formula & method & effective paramagnetic moment [μB] \\
\hline
ScMn6Ge6 (for Mn) & experiment & 3.05 \\
GdRh5 (high-temperature phase, measured unannealed, for Gd) & experiment & 7.95 \\
CeRu2Ge2 (for Ce) & experiment & 2.3 \\
KO2 (per O2- ion, for O, 293 K) & experiment & 1.84 \\
U0.7Y0.3Ga2 (P6/mmm, AlB2 type, for U) & experiment & 2.8 \\
Mn0.02Ag0.98 (spin-glass alloy, clusters may enhance moment, for Mn) & experiment & 6.5 \\
Au0.988Co0.012 (for Co) & experiment & 4.59 \\
CeAl3 (Curie-Weiss fit, data 4.2-300 K, for Ce) & experiment & 2.6 \\
KReF6 (for Re, 300 K) & experiment & 2.05 \\
Pt(NH3)4CuCl4 (for Cu) & experiment & 1.77 \\
Na2TbO3 (for Tb) & experiment & 7.6 \\
VCl2(H2O)4 (for V, 82 K) & experiment & 3.83 \\
Tm (P63/mmc, hcp, Curie-Weiss fit above 55 K, for Tm) & experiment & 7.61 \\
GdNi2Si2 (for Gd) & experiment & 7.97 \\
CsO3 (per O3- radical anion, 250 K) & experiment & 1.74 \\
Gd2(SO4)3(H2O)8 (from room-temperature susceptibility, Curie law without Weiss constant, for Gd, 298 K) & experiment & 7.81 \\
Sr2NiTeO6 (nanocrystalline sample, for Ni) & experiment & 3.3 \\
OsF5(SF4) (cubic, for Os, 298 K) & experiment & 3.46 \\
Rb2RhF6 (for Rh, 295 K) & experiment & 1.96 \\
K2RuCl5 (for Ru, 80 K) & experiment & 1.14 \\
MnS (P63mc, wurtzite, for Mn) & experiment & 6.11 \\
(NH4)2Co(SO4)2(H2O)6 (for Co, 80 K) & experiment & 4.6 \\
GdCu (Pm-3m, CsCl type, for Gd) & experiment & 8.46 \\
EuLu2S4 (Pnma, CaFe2O4 type, for Eu) & experiment & 7.4 \\
Mn3Ge (P63/mmc, D0_19, composition Mn3.4Ge, for Mn) & experiment & 3.7 \\
K5Ti(CN)8 (for Ti, 93 K) & experiment & 1.65 \\
K4Mn(CN)6 (for Mn) & experiment & 2.18 \\
GdCu2Ge2 (for Gd) & experiment & 8 \\
EuAl2Si2 (for Eu) & experiment & 7.2 \\
Ce (P63/mmc, polycrystal, β (dhcp), fields above 10 kOe, for Ce) & experiment & 2.61 \\
CeAl2 (Fd-3m, C15, for Ce) & experiment & 2.54 \\
Ge0.8Mn0.2Te (for Mn) & experiment & 5 \\